Reported measurements

Researchers measured Au (soft condition) and found that its Vickers hardness is 20 kgf/mm². When MoC (simple hexagonal) is measured, the Vickers hardness is 1480 kgf/mm². Researchers measured Mo (298 K) and found that its Vickers hardness is 212 kgf/mm². Researchers measured NaCl (Fm-3m, rock-salt) and found that its Vickers hardness is 21 kgf/mm². Researchers measured Ag3Sb (dyscrasite, natural mineral, 100 g load) and found that its Vickers hardness is 167 kgf/mm². When W (99.5 wt% W, sintered, hot swaged and annealed) is measured, the Vickers hardness is 360 kgf/mm². When Fe2B (film, layer on 0.07% C steel, non-electrolysis boriding at 950 C, microhardness) is measured, the Vickers hardness is 1380 kgf/mm². When ZrC (fcc metal lattice) is measured, the Vickers hardness is 2840 kgf/mm².